Values from experiment

| composition | longitudinal speed of sound [km/s], experimental |
|---|---|
| Al (bulk (plate) velocity) | 6.42 |